| composition | effective paramagnetic moment [μB], experimental |
|---|---|
| Cr(NH3)5Cl2 (for Cr, 90 K) | 4.7 |
| PrO2 (Curie law without Weiss constant, for Pr) | 2.2 |
| NH4FeCl3 (fit above 80 K, for Fe) | 5.7 |
| Pd (fitted above 1000 K, for Pd) | 1.8 |
| Xe4MnF28 (for Mn, 94 to 286 K) | 3.9 |
| CeSb (Fm-3m, cubic, for Ce) | 2.6 |
| NdOs4Sb12 (Im-3, filled skutterudite, for Nd) | 3.8 |
| MnSe0.6Te0.4 (Fm-3m, NaCl type, approximate, for Mn) | 5.1 |
| Tb (Curie-Weiss above 240 K, for Tb) | 9.8 |
| KMn0.94Ni0.06F3 (average over Mn and Ni) | 5.9 |
| Nd2S3 (β, for Nd) | 3.4 |
| MnS (β, cubic, for Mn) | 5.8 |